Q: What density has been measured for Pr (Im-3m, β, bcc, high-temperature phase, actual measurement temperature unclear)?
A: 6.647 g/cm³.

Q: What density has been measured for LiFePO4 (triphylite, olivine type, orthorhombic)?
A: 3.62 g/cm³.

Q: What density has been measured for Zn?
A: 7.0362 g/cm³.

Q: What density has been measured for CaZn2(PO4)2(H2O)2 (Pmma, scholzite)?
A: 3.11 g/cm³.

Q: What density has been measured for NH4MgAsO4(H2O)6 (288 K)?
A: 1.932 g/cm³.

Task: give the experimental result for Ni0.875Cu0.10Co0.025Mn0.035Fe1.9O4 (ceramic, X-ray density).
Answer: density 5.34 g/cm³

Q: What density has been measured for PbSbO2Cl (nadorite)?
A: 7.2 g/cm³.

Task: give the experimental result for Cu3(OH)2(CO3)2 (azurite, 298 K).
Answer: density 3.77 g/cm³